Experimental results

KI (Fm-3m, NaCl type, diffraction, 298 K) by measurement -> Debye temperature 118 K
Al by measurement -> Debye temperature 390 K
Ba6Ge25 (type-IX clathrate, calorimetric) by measurement -> Debye temperature 250 K
Tl (approximate value) by measurement -> Debye temperature 94 K
SmS (black phase, calculated from measured sound velocities, elastic) by measurement -> Debye temperature 267 K
KBr (from heat capacity at T near half theta, calorimetric) by measurement -> Debye temperature 180 K
Al (from heat capacity at T near half the Debye temperature, calorimetric) by measurement -> Debye temperature 380 K
LaSi2 (I41/amd, polycrystal, ThSi2 type, calorimetric) by measurement -> Debye temperature 252 K
SiO2 (amorphous, elastic, 298 K) by measurement -> Debye temperature 499.3 K
PdH0.995 (acoustic part, fit below 80 K, resistivity) by measurement -> Debye temperature 210 K
KCl (for T near half the Debye temperature, calorimetric) by measurement -> Debye temperature 230 K
Al by measurement -> Debye temperature 428 K
Li (approximate value) by measurement -> Debye temperature 350 K
Cd (literature value used for Doppler broadening) by measurement -> Debye temperature 186 K
Y3Ru4Ge13 (Pm-3n, cubic Pm3n, calorimetric) by measurement -> Debye temperature 223 K
CdS (P63mc, wurtzite, 0 K) by measurement -> Debye temperature 219 K
Mn1.08Bi (QHTP (quenched high-temperature phase), calorimetric) by measurement -> Debye temperature 145 K
Ar (solid, from low-temperature heat capacity below 4.5 K, calorimetric) by measurement -> Debye temperature 92 K
O2 (α, calorimetric) by measurement -> Debye temperature 126 K
TmAl2 (effective value for Yb-170 in the source, 4.2 K) by measurement -> Debye temperature 230 K
Au (limit as T approaches 0 K) by measurement -> Debye temperature 165 K
La2S3 (Pnma, α) by measurement -> Debye temperature 317 K
Sn (tetragonal, from heat capacity near T = half theta, calorimetric) by measurement -> Debye temperature 140 K
AuGa2 (Fm-3m, fluorite) by measurement -> Debye temperature 196 K
Pb (fcc) by measurement -> Debye temperature 105 K
KI (high-temperature harmonic value, from entropy corrected to fixed volume, calorimetric) by measurement -> Debye temperature 156 K
Se by measurement -> Debye temperature 153 K
B (mean value) by measurement -> Debye temperature 1250 K
CaF2 (from measurements near half the Debye temperature) by measurement -> Debye temperature 470 K
Be by measurement -> Debye temperature 1200 K
Li2WO4 (effective value at W site, anhydrous) by measurement -> Debye temperature 172 K
Al2O3 (elastic, 298 K) by measurement -> Debye temperature 1035 K